Experiment gives CdTe (film, after CdCl2 activation, strain relieved) a unit cell of a = 6.481 Å.
Experiment gives BaF2 (Fm-3m, fluorite, 298 K) a unit cell of a = 6.196 Å.
Experiments find that ThC (Fm-3m, NaCl type) has a unit cell of a = 5.325 Å.
Experiment gives CdCr1.95Ti0.07Se4 (cubic) a unit cell of a = 10.737 Å.
Experiment gives Ti0.25Fe0.75O0.5F1.5 (P42/mnm, rutile) a unit cell of a = 4.713 Å, c = 3.236 Å.
Experiment gives Cd2Sb2Se3Te2 (cubic) a unit cell of a = 6.62 Å.
Experiment gives KHgSbSe3 (orthorhombic) a unit cell of a = 19.482 Å, b = 8.523 Å, c = 9.83 Å.
Experiments find that CoMnSb (F-43m, C1_b half-Heusler, 298 K) has a unit cell of a = 5.853 Å.